{"formula": "BaTiO3 (ceramic, 1.0 wt% Ho additive, at 1 kHz, lower sintered density, 300 K)", "source": "experimental", "static permittivity": 545}
{"formula": "Al6Si2O13 (ceramic, mullite, at 1 MHz, ceramic of density 2.80 g/cm3, 298 K)", "source": "experimental", "static permittivity": 6}
{"formula": "AlN (ceramic, at 1 MHz, 298 K)", "source": "experimental", "static permittivity": 9}
{"formula": "MnWO4 (epsilon22 component, at 5-500 kHz, 298 K)", "source": "experimental", "static permittivity": 14.3}
{"formula": "RbHSO4 (eps11, at 100 kHz, 298 K)", "source": "experimental", "static permittivity": 7}
{"formula": "C (diamond, at 1 MHz)", "source": "experimental", "static permittivity": 5.6}
{"formula": "BaZr0.2Ti0.8O3 (ceramic, SPS at 1100 C, annealed at 1300 C)", "source": "experimental", "static permittivity": 1204}
{"formula": "CaCO3 (R-3c, calcite, at audio frequency, in the basal plane, 293 K)", "source": "experimental", "static permittivity": 8.5}
{"formula": "PbZr0.3Ti0.7O3 (film)", "source": "experimental", "static permittivity": 380}
{"formula": "LiGaO2 (orthorhombic, point group mm2, clamped (constant strain), along a)", "source": "experimental", "static permittivity": 7}
{"formula": "Li3(Mg0.92Zn0.08)2NbO6 (ceramic, microwave frequency)", "source": "experimental", "static permittivity": 17.2}
{"formula": "SiO2 (amorphous, fused quartz)", "source": "experimental", "static permittivity": 3.78}